Laboratory data

compound & method & linear thermal expansion coefficient [10⁻⁶/K] \\
\hline
Al2O3 (ceramic, 291 to 1255 K) & experiment & 9 \\
Si3N4 (hexagonal, in the basal plane, 273 to 400 K) & experiment & 1.1 \\
TiO2 (P42/mnm, rutile, along c, 273 K) & experiment & 8.29 \\
Al2O3 (ceramic, 99.7% Al2O3, 373 to 773 K) & experiment & 7.6 \\
Zr2Be17 (polycrystal, 300 to 1255 K) & experiment & 13.5 \\
Fe (1173 K) & experiment & 16.62 \\
RbTiOPO4 (orthorhombic, along c) & experiment & -4.17 \\
Si3N4 (ceramic, mean) & experiment & 2.6 \\
LiNbO3 (trigonal, along c, 298 K) & experiment & 4 \\
BaTiO3 (cubic, 773 K) & experiment & 12.3 \\
GaN (P63mc, wurtzite) & experiment & 3.5 \\
CaMg(CO3)2 (R-3, dolomite, in the basal plane, 313 K) & experiment & 4.15 \\
BN (P63mc, wurtzite, in the basal plane, 300 K) & experiment & 2.3 \\
Ru (polycrystal, 273 to 373 K) & experiment & 6.7 \\
Be (in the basal plane, 500 K) & experiment & 17 \\
Ca (100 K) & experiment & 16.8 \\
Be13Zr (293 K) & experiment & 8.5 \\
MgO (ceramic, 293 to 1273 K) & experiment & 13.5 \\
SiO2 (cristobalite, cubic, 493 to 543 K) & experiment & 9 \\
Cu0.67Zn0.24Al0.09 (Cu-25.9Zn-4.0Al by weight) & experiment & 18 \\
HfW2O8 (mean linear coefficient, 0 to 1050 K) & experiment & -8.7 \\
HfB2 (ceramic, mean up to the given temperature) & experiment & 5.5 \\
U0.3Pu0.7C (300 to 1800 K) & experiment & 13.8 \\
Sm2O3 (ceramic, 99% dense, 99.9% pure, 373 to 1273 K) & experiment & 9.9 \\
Sb (rhombohedral, 294 K) & experiment & 11.3 \\
CaMoO4 (I41/a, powder, scheelite, along c, 303 K) & experiment & 11.88 \\
LiSrAlF6 (P-31c, Cr3+-doped laser crystal, along c) & experiment & -10 \\
Al (face-centered cubic) & experiment & 23.9 \\
ThO2 (273 to 400 K) & experiment & 8.06 \\
Cu (523 K) & experiment & 18.2 \\
Fe (bcc, 273 to 573 K) & experiment & 12.6 \\
Os (along a, 600 K) & experiment & 4.9 \\